compound	density (lab-measured) [g/cm³]
Ag5SbS4 (Cmc21, stephanite, X-ray density)	6.3
Fe2(SO4)3 (given as specific gravity)	3.1
Zn(NH3)2(NH2)Br (P21/c, X-ray density, 100 K)	2.28
Co(NH3)5Cl3 (given as specific gravity)	1.819
Si	2.31
Sn (cubic form)	5.765
HFeO2 (Pnma, goethite)	4.28
BeO (hexagonal, theoretical density)	3.01
Mn5N2	6.21
SnO2 (cassiterite, average for natural mineral samples)	6.92
(NH4)2Mg(CrO4)2(H2O)6 (monoclinic)	1.84
Si3N4 (amorphous, film, CVD from SiH4+NH3 at 850 C)	2.78
FeS2 (Pa-3, pyrite, specific gravity)	5.1
Na4FeO3 (Cc)	2.75
(NH4)5Fe3(SO4)6O(H2O)7 (P-1, carlsonite, calculated from X-ray cell and empirical formula, minor Na and K)	2.167
Ca3Cr2Si3O12 (Ia-3d, uvarovite garnet, from unit cell)	3.859
Pb (solid at melting point, given as specific gravity, 600 K)	11
Ce2Pb(SiSe4)2 (trigonal)	5.54
Cs3ZrF7 (face-centered cubic)	4.53
SiO2 (α-quartz, 293 K)	2.6487
BaAl2Fe10O19 (P63/mmc, powder, magnetoplumbite-type hexagonal, X-ray density, nominal composition)	5.016
MgO (periclase, 298 K)	3.584
BaPd(OH)4(H2O) (orthorhombic)	3.86
(SnS)1.2(TiS2)2 (polycrystal)	3.87
CoLiVO4 (Fd-3m, spinel)	4.238
SrNb2O6 (monoclinic, 298 K)	5.11
CaNa2K2Al6Si10O32(H2O)12 (P21/m, phillipsite, specific gravity of natural mineral)	2.2
CuAl6(PO4)4(OH)8(H2O)4 (turquoise, specific gravity of natural mineral)	2.7
SiO2 (cristobalite, from specific gravity)	2.32
NaBr (Fm-3m, rock salt, X-ray density, 298 K)	3.203
H6TeO6	3.07
Ca2Ni(PO4)2(H2O)2 (P-1, cassidyite)	3.26